| formula | reflectance [%], measured |
|---|---|
| Li (at 122.8 nm) | 2.9 |
| PtSb2 (geversite, polished ore mineral, visible light, rounded) | 65 |
| Cu2FeSnS4 (at 589 nm, stannite, in air, in the basal plane) | 26.1 |
| Fe (Im-3m, at 589 nm, bcc) | 56 |
| Cu (at 124 nm) | 13.9 |
| NaCl (at 52000 nm, rock salt, residual-ray band) | 80.2 |
| Os (at 370 nm, native osmium, natural mineral, mean over measurements, unpolarised, in air) | 60.6 |
| Pb (Fm-3m, at 640 nm, fcc, polished section, native lead) | 52.5 |